Measured properties

La0.85K0.15MnO3 (made by pyrophoric method) was studied experimentally, and its Curie temperature equals 310 K. As measured, Y2CrMnO6 (Pnma) is found to have a Curie temperature of 75 K. La0.67Ba0.22Sr0.11MnO3 was studied experimentally, and its Curie temperature equals 344 K. As measured, VCr2S4 (C2/m, monoclinic) is found to have a Curie temperature of 5.5 K. As measured, MnAs (on heating, first-order transition) is found to have a Curie temperature of 318 K. Fe80B10P10 (amorphous) was studied experimentally, and its Curie temperature equals 640 K. Fe0.373Co0.523Cr0.104 (annealed) was studied experimentally, and its Curie temperature equals 390 K. ErMn2Si2 (Er sublattice ordering; Mn sublattice antiferromagnetic) was studied experimentally, and its Curie temperature equals 10 K. As measured, UCoGe (Pnma, TiNiSi type) is found to have a Curie temperature of 3 K. As measured, PuP (Fm-3m, rock-salt) is found to have a Curie temperature of 126 K. UGe2 (orthorhombic) was studied experimentally, and its Curie temperature equals 54 K. URh0.9Co0.1Ge was studied experimentally, and its Curie temperature equals 11.8 K. Fe (Im-3m, α, bcc) was studied experimentally, and its Curie temperature equals 1046 K. La0.5Ca0.3MnO3 (orthorhombic perovskite, at 500 Oe) was studied experimentally, and its Curie temperature equals 248 K. As measured, Sn0.841Mn0.159Te is found to have a Curie temperature of 33.5 K. As measured, Pd0.99Co0.01 is found to have a Curie temperature of 70 K. As measured, Co (hcp at low temperature, fcc at high temperature) is found to have a Curie temperature of 1388 K. As measured, Fe3O4 is found to have a Curie temperature of 848.41 K. As measured, Fe2CrAl (Pm-3m, powder, B2 type, short-range order probe, below bulk value) is found to have a Curie temperature of 348 K. Fe4(Fe(CN)6)3 (Prussian Blue, hydrated compound) was studied experimentally, and its Curie temperature equals 5.6 K. As measured, MnSi (film, helical magnet, 150 nm thick film) is found to have a Curie temperature of 34 K. As measured, MnBi (hexagonal) is found to have a Curie temperature of 633 K. As measured, Ga1.2Fe0.8O3 is found to have a Curie temperature of 205 K. Y3Fe5O12 (Ia-3d, garnet, ferrimagnetic Néel temperature) was studied experimentally, and its Curie temperature equals 560 K. As measured, CeFe11Ti (tetragonal) is found to have a Curie temperature of 478 K. Ni (polycrystal, electroformed, 99.8% pure) was studied experimentally, and its Curie temperature equals 625 K. As measured, Er0.4Ho0.6Rh4B4 (tetragonal, Ho moments order along c, from superconducting state) is found to have a Curie temperature of 3.6 K. As measured, Mn3GaC (approximate value) is found to have a Curie temperature of 250 K. UGe2 (Cmcm, ZrSi2 type) was studied experimentally, and its Curie temperature equals 52 K. Ni was studied experimentally, and its Curie temperature equals 633 K. EuB6 (approximate) was studied experimentally, and its Curie temperature equals 15 K. As measured, La0.7Ca0.15Sr0.15Mn0.9Fe0.1O3 is found to have a Curie temperature of 244.5 K.